Values from experiment

In the laboratory, Ir (polycrystal, averaged literature data, extrapolated to 0 K with empirical linear temperature law, 0 K) shows a shear modulus of 227 GPa.

According to lab measurements, SiC (ceramic) has a shear modulus of 199 GPa.

According to lab measurements, Ag (along [100]) has a shear modulus of 44 GPa.

In the laboratory, CsCl (Pm-3m, CsCl type, Hill average from single-crystal constants, 298 K) shows a shear modulus of 10 GPa.